compound	Néel temperature (experimental) [K]
CeAl3 (faint, sample-dependent anomaly)	1.6
Au2Mn	367
TbIr2Si2 (I)	80
CePt3Si (P4mm, tetragonal P4mm, CePt3B type)	2.25
RbMnF4	4.2
Cr0.99V0.01	220
SmOFeAs (Fe sublattice ordering, approximate)	140
UBi	290
SmAgSn (P63/mmc, CaIn2 type)	28
TbSb	16.5
MnO (bulk)	117
MnO2	90
La2CuO4 (approximate, from resistivity anomaly, as-grown with excess oxygen, coexisting superconducting phase)	250
CsNiBr3 (upper of two transitions)	14.25
Fe1.7Al0.3O3 (Al-hematite, rhombohedral solid solution, 10 wt% Al2O3)	859
FeGe	410
NpAs (Fm-3m, NaCl type)	175
Cr0.9876V0.0124	199
TbPdSn	19
MnS (fcc magnetic-ion lattice)	160
La2CoO4	274.7
PrO2 (face-centered cubic)	14
CeCu2Si2 (incommensurate spin-density wave, stoichiometric)	0.7
LiCoPO4 (Pnma, olivine)	23
TbPO4	2.28
Mn3Ge (hexagonal)	370
Fe8O8(OH)6SO4 (powder, average, ordering smeared over about 10 K)	75
NaFeAs (spin density wave order)	43
KO2 (compatible with antiferromagnetic order)	7
FeUO4 (orthorhombic)	55
Dy	180
NdMn2Ge1.6Si0.4 (approximate; in-plane antiferromagnetic order of Mn, canted ferromagnetic below 330 K)	430